Values from experiment

In the laboratory, Mn2O3 (atomisation enthalpy at 298 K, 298.15 K) shows a cohesive energy of 2270 kJ/mol.
In the laboratory, Ca (standard enthalpy of atomisation, not 0 K energy) shows a cohesive energy of 178 kJ/mol.